Measurements on RbCl (Fm-3m, NaCl structure, 800 K) yield a linear thermal expansion coefficient of 50.7 10⁻⁶/K.
Measurements on Ti (fibre) yield a linear thermal expansion coefficient of 9 10⁻⁶/K.
By experiment, one obtains for Mn (complex cubic, 293 to 313 K) a linear thermal expansion coefficient of 23 10⁻⁶/K.
By experiment, one obtains for ZrO2 (monoclinic, along c, 1237 K) a linear thermal expansion coefficient of 12.8 10⁻⁶/K.
By experiment, one obtains for Ag (273 to 773 K) a linear thermal expansion coefficient of 20.61 10⁻⁶/K.
By experiment, one obtains for Ag (Fm-3m, fcc, 298 K) a linear thermal expansion coefficient of 18.9 10⁻⁶/K.
Measurements on LiH (298 K) yield a linear thermal expansion coefficient of 32 10⁻⁶/K.
By experiment, one obtains for Er2(MoO4)3 (orthorhombic Sc2(WO4)3 type, along b, 298 to 1073 K) a linear thermal expansion coefficient of -3.34 10⁻⁶/K.
Measurements on V yield a linear thermal expansion coefficient of 10 10⁻⁶/K.
Measurements on SiO2 (cristobalite, cubic, 543 to 603 K) yield a linear thermal expansion coefficient of 12 10⁻⁶/K.
By experiment, one obtains for Ti3SiC2 (polycrystal, mean up to 1300 C, minor TiC and TiSi2 impurities) a linear thermal expansion coefficient of 10.3 10⁻⁶/K.
Measurements on YBa2Cu3O7 (oxygen content 7-δ, along b, 298 to 873 K) yield a linear thermal expansion coefficient of 11 10⁻⁶/K.
By experiment, one obtains for TiC (fcc) a linear thermal expansion coefficient of 7.42 10⁻⁶/K.
By experiment, one obtains for Zr (500 K) a linear thermal expansion coefficient of 6.2 10⁻⁶/K.
Measurements on W (12 K) yield a linear thermal expansion coefficient of 0.0081 10⁻⁶/K.
Measurements on Cu (commercially pure copper, 293 to 473 K) yield a linear thermal expansion coefficient of 17.5 10⁻⁶/K.
By experiment, one obtains for Al2SiO5 (kyanite, 298 to 1173 K) a linear thermal expansion coefficient of 9.5 10⁻⁶/K.
By experiment, one obtains for Ta5Si3 (T2, along a, 293 to 1273 K) a linear thermal expansion coefficient of 5.5 10⁻⁶/K.
Measurements on Zr (293 to 673 K) yield a linear thermal expansion coefficient of 6.9 10⁻⁶/K.
Measurements on Na2RbC60 (powder, monoclinic polymer, along c, 200 to 270 K) yield a linear thermal expansion coefficient of 1 10⁻⁶/K.
By experiment, one obtains for BeO (ceramic, α, 99.5% pure, density 2.90 g/cm3, 73 to 298 K) a linear thermal expansion coefficient of 2.4 10⁻⁶/K.
By experiment, one obtains for Ru (polycrystal, 423 K) a linear thermal expansion coefficient of 7.2 10⁻⁶/K.
Measurements on Si (100 K) yield a linear thermal expansion coefficient of -0.3 10⁻⁶/K.
By experiment, one obtains for Ge (300 K) a linear thermal expansion coefficient of 5.5 10⁻⁶/K.